Experimental results

[measured] ZnSe (acceptor, approximate value, unstrained ZnSe, for S): defect level above the valence band = 56 meV
[measured] SiC (P63mc, 4H, acceptor, Si site, for B): defect level above the valence band = 280 meV
[measured] Ge (acceptor, ground state of split 1s level, for H-C complex): defect level above the valence band = 12.28 meV
[measured] AlN (P63mc, film, wurtzite, acceptor, approximate, for Mg): defect level above the valence band = 510 meV
[measured] GaAs (deep level, one of two listed, for Fe): defect level above the valence band = 380 meV
[measured] SiC (6H, acceptor, for B): defect level above the valence band = 300 meV
[measured] SiC (P63mc, 6H, acceptor, Si site, for Al): defect level above the valence band = 240 meV
[measured] Ge (acceptor, for Zn): defect level above the valence band = 95 meV
[measured] GaP (acceptor, P site, ground state, for Si): defect level above the valence band = 204 meV
[measured] CdTe (acceptor ionization energy, Te site, for Sb): defect level above the valence band = 280 meV
[measured] GaAs (acceptor, As site, low concentration, for C): defect level above the valence band = 27 meV
[measured] InP (acceptor, for Be): defect level above the valence band = 41 meV
[measured] GaAs (film, acceptor, for Mg): defect level above the valence band = 28.7 meV
[measured] GaAs (film, HL3 hole trap, apparent activation energy, T^2 corrected, for Fe): defect level above the valence band = 590 meV
[measured] CdTe (acceptor, Sb on Te site, for Sb): defect level above the valence band = 103 meV
[measured] GaAs (film, Fe-related hole trap, apparent activation energy, LPE, for Fe): defect level above the valence band = 520 meV